compound	Néel temperature (experimental) [K]
UN	53
K2CoF4	107.85
PrFeO3 (distorted perovskite)	707
TbAs (Fm-3m, rock salt)	12
ErFeO3 (Pnma, orthorhombic perovskite, Fe sublattice, G-type with slight canting)	636
Ca2AlMnO5 (Ima2, brownmillerite)	152
HoCu2Si2 (I4/mmm, ThCr2Si2 type)	6.8
CeSb (Fm-3m, rocksalt, stoichiometric sample, paramagnetic to AFP1 phase)	16.4
EuFe2As2 (I4/mmm, ThCr2Si2 type, Fe spin density wave transition, for Fe)	191
Ca3Co2O6 (R-3c, polycrystal, rhombohedral, onset of partially disordered antiferromagnetic state)	25
LaFeO3 (bulk)	740
K4MnCl6 (R-3c, K4CdCl6 type)	0.439